The conduction band of KCaF₃ lies around 10.86 eV above its valence band.

Going from K₂Sn₂S₅ to K0.5Bi0.5TiO3, the band gap rises from 2.36 eV to 3.01 eV.

KCl's band gap is around 8.5 eV.

Consider KTaO₃ (perovskite), which has a band gap of approximately 3.57 eV.

The valence and conduction bands of K₂Cu₂GeS₄ are separated by about 2.3 eV.